compound & method & unit cell \\
\hline
SiO2 (P6422, high-quartz, high-temperature form) & experiment & a = 5.02 Å, c = 5.48 Å \\